| Material | $E_g$ (eV) |
|---|---|
| Ce2Te3 | 1.2 |
| PbBi2Te4 | 0.2 |